Al0.25Ga0.75As (film, apparent thermal activation energy, for EL2 defect) by measurement -> defect level below the conduction band 0.9 eV
Si (acceptor, interstitial, for Re) by measurement -> defect level below the conduction band 0.07 eV
CdTe (hydrogenic donor, extrapolated to infinite dilution, for Cl) by measurement -> defect level below the conduction band 0.014 eV
Ge (donor ionization energy, for P) by measurement -> defect level below the conduction band 0.012 eV
Si (for Ni) by measurement -> defect level below the conduction band 0.38 eV
C (film, diamond, shallow donor, deuterated boron-doped epilayer, for deuterium-related complex) by measurement -> defect level below the conduction band 0.34 eV
GaP (isoelectronic electron trap, for Cd-O pair) by measurement -> defect level below the conduction band 0.4 eV
Si (donor, shallower level, shifts lower with prolonged anneal, for oxygen thermal donor) by measurement -> defect level below the conduction band 0.07 eV
Si (n-type, for Fe-Pd pair (interstitial Fe, substitutional Pd)) by measurement -> defect level below the conduction band 0.32 eV
Ge (donor, for P) by measurement -> defect level below the conduction band 0.013 eV
C (diamond, -/0 charge transition, for C vacancy) by measurement -> defect level below the conduction band 2.5 eV
KCl (thermal ionization energy, for F' center (Cl vacancy with two electrons)) by measurement -> defect level below the conduction band 0.53 eV
SiC (film, 4H, donor, hexagonal site, sublimation-grown film, net doping 4e17 cm-3, for N) by measurement -> defect level below the conduction band 0.055 eV
SiC (P63mc, 4H, acceptor, hexagonal site, for Ti) by measurement -> defect level below the conduction band 0.12 eV
Si (one of two charge states, for divacancy) by measurement -> defect level below the conduction band 0.23 eV
Ge (double donor, deeper level, for Te) by measurement -> defect level below the conduction band 0.3 eV
GaAs (simple donor, ionization energy, for Te) by measurement -> defect level below the conduction band 0.006 eV
Si (acceptor, planar part-of-hexagonal-ring (PHR) configuration, for trivacancy) by measurement -> defect level below the conduction band 0.455 eV
Si (for TiH complex) by measurement -> defect level below the conduction band 0.31 eV
C (diamond, deep donor, isolated substitutional, for N) by measurement -> defect level below the conduction band 1.7 eV
Si (double acceptor, optical threshold, for Zn, 80 K) by measurement -> defect level below the conduction band 0.52 eV
C (diamond, donor, substitutional N, photoionisation energy, CVD-grown, for N) by measurement -> defect level below the conduction band 2.2 eV
Si (literature value, not reproduced for grown-in Cr, for Cr) by measurement -> defect level below the conduction band 0.23 eV
GaP (deep donor, for O) by measurement -> defect level below the conduction band 0.9 eV
Si (deep donor, substitutional, for Au) by measurement -> defect level below the conduction band 0.79 eV
GaAs (donor, approximate value, for Se) by measurement -> defect level below the conduction band 0.006 eV
SiC (P63mc, 6H, donor, site splitting not resolved, for N) by measurement -> defect level below the conduction band 0.1 eV
C (Fd-3m, diamond, deep donor, substitutional, thermal ionization energy, type Ib, for N) by measurement -> defect level below the conduction band 1.7 eV
BaF2 (2+ ground state, optical photoionization threshold, for Tm, 298 K) by measurement -> defect level below the conduction band 1.16 eV
Si (localized state of isolated stacking faults, for stacking fault) by measurement -> defect level below the conduction band 0.1 eV
Ge (donor, for Te) by measurement -> defect level below the conduction band 0.1 eV
Si (titanium-hydrogen complex, for TiH pair) by measurement -> defect level below the conduction band 0.31 eV